Researchers measured WC (120 g load) and found that its Knoop hardness is 1800 kgf/mm².